compound & method & band gap [eV] \\
\hline
Al2O3 (γ, spinel type) & experiment & 7.3 \\
KI (direct) & experiment & 6.3 \\
CuInTe2 (I-42d, chalcopyrite, direct) & experiment & 1.06 \\
GaAs (direct, extrapolated to 0 K, electrical, 0 K) & experiment & 1.52 \\